Values from experiment

Al2O3 (ceramic, 9.8 N load, 99% dense, grain size 1.2 um, 298 K) | experimental | Vickers hardness 18.4 GPa
TiC (ceramic, micro-hardness) | experimental | Vickers hardness 20 GPa